Measured properties

## Ti3O (400 K)
Lab-measured results
Seebeck coefficient: -3.2 μV/K

## Zr (100 K)
Lab-measured results
Seebeck coefficient: 4.4 μV/K

## Ta (1500 K)
Lab-measured results
Seebeck coefficient: 7.2 μV/K

## Tl2Ba2Ca0.75Y0.25Cu2O8 (ceramic, Tl-2212, nominal cations, 300 K)
Lab-measured results
Seebeck coefficient: 36 μV/K